Experimental results

Task: give the experimental result for Ga2Mg (congruent, approximate).
Answer: melting point 283 °C

Task: give the experimental result for Yb2O3 (approximate).
Answer: melting point 2400 °C